Reported measurements

formula & method & melting point [°C] \\
\hline
Tl8GeTe5 & experiment & 470 \\
Ti2Co (incongruent) & experiment & 1060 \\
SnI4(S8)2 (Fdd2, orthorhombic) & experiment & 101 \\
K0.7Pb2.8Bi11.1Se20 (congruent) & experiment & 694 \\
FeZn13 (incongruent (peritectic)) & experiment & 530 \\
(LiBO2)3(LiF)2 & experiment & 755 \\
CsBi4Te6 (melts without decomposition) & experiment & 545 \\
SO3 (lower-melting of two solid forms) & experiment & 33 \\
Zn(NO3)2(H2O)6 & experiment & 36 \\
Nb3Ge (Pm-3n, beta-W type, incongruent, peritectic) & experiment & 1970 \\
Ag (solidus, 99.9% Ag) & experiment & 960 \\
MoNi (incongruent (peritectic)) & experiment & 1350 \\
AgBiS2 (high matildite) & experiment & 801 \\
MnSi (cubic) & experiment & 1280 \\
Ta & experiment & 2990 \\
Cu (at least 99.9% Cu) & experiment & 1080 \\